Measured properties

| composition | monoclinic angle β [°], measured |
|---|---|
| ErO(OH) (monoclinic) | 109 |
| KZnBr3(H2O)2 (α, monoclinic) | 130 |
| Au2Ca5 (Mn5C2 type) | 97 |
| Y2(SO4)3(H2O)8 (monoclinic) | 102 |
| Hg3Se2ZrCl6 (monoclinic) | 91 |
| Pb3In6.67S13 (monoclinic) | 91 |
| BaPbO3 (monoclinic) | 135 |
| Na1.48Ni(Fe(CN)6)0.89 (monoclinic, contains 16 wt% water) | 92 |
| InTeBr (monoclinic) | 118 |
| Al2Si2O5(OH)4 (dickite) | 97 |
| Li2PdF6 (Na2SnF6 type) | 117 |
| CaFeSi2O6 (hedenbergite, diopside type) | 104 |
| KFe3(FeSi3O10)(OH)2 (ferriannite, monoclinic) | 100 |
| Na4Ca(SO4)3(H2O)2 (eugsterite) | 116 |
| Ba2Si3O8 (monoclinic) | 94 |
| YNiO3 (monoclinic P2_1/n) | 90 |
| Pu (β, 463 K) | 92 |
| Mg2(CO3)(HBO3)(H2O)5 (canavesite) | 115 |
| KMnF4(H2O) (C2/c setting, 298 K) | 105 |
| CrPO4(H2O)6 (monoclinic) | 99 |
| Na16Ca16Al48Si72O240(H2O)64 (mesolite) | 90 |
| Hg2SO4 | 92 |
| Mg0.35(Zr0.85Nb0.15)2(PO4)3 (monoclinic) | 125 |
| CaTh(PO4)2 (brabantite) | 104 |